Values from experiment

Measurements on BaO2 (I4/mmm, tetragonal CaC2 type, 298 K) yield a unit cell of a = 3.815 Å, c = 6.851 Å.